Measured properties

formula, source, density [g/cm³]
MgCl2(H2O)6 (bischofite), measured, 1.59
Cu0.7Zn0.3 (293 K), measured, 8.6
"Al2Si4O10(OH)2 (pyrophyllite, 298 K)", measured, 2.845
"Pt (Fm-3m, fcc, 293 K)", measured, 21.5
KBr (initial density of shock specimen), measured, 2.73
Ge (423 K), measured, 5.312
"KSbF6 (Ia-3, cubic)", measured, 3.457
MgSiO3 (tetragonal garnet), measured, 3.52
"CdNd4(SiO4)3O (P63/m, fluorapatite type)", measured, 5.86
"BaSO4 (barite, specific gravity of pigment)", measured, 4.45
Pu3Al (SrPb3 type), measured, 13.45
Ce2Pb(SiS4)2 (from X-ray cell), measured, 4.243
BaF2 (doped with 0.2 mol% Ce), measured, 4.89
"CdF2 (cubic, 298 K)", measured, 6.33
MgSiO2(OH)2 (phase H), measured, 3.47
"Lu3Al5O12 (garnet, Ce-doped)", measured, 6.7
"Am2O3 (β, cubic)", measured, 10.57
CaSO4 (anhydrous), measured, 2.96
CsHF2, measured, 3.86
TiC (theoretical (full) density), measured, 4.9
Ce2O3, measured, 6.89
Pu (α), measured, 19.71
Pd0.7Ag0.3, measured, 11.5
"TiO2 (I41/amd, anatase, natural mineral, specific gravity)", measured, 3.9
"Cu2O (Pn-3m, cuprite)", measured, 5.9
NaNO3 (nitratine), measured, 2.27
F (monoclinic), measured, 1.97
NaNO3 (soda nitre), measured, 2.26
Cu (electrolytic copper conductor wire), measured, 8.9
AgAsS2 (smithite), measured, 4.9
"SrO (Fm-3m, polycrystal, rock salt)", measured, 5.009
Pu2S3, measured, 8.41